Experimental results

Task: give the experimental result for NaAl(AsO4)F (at 589 nm, durangite, least principal value).
Answer: refractive index 1.662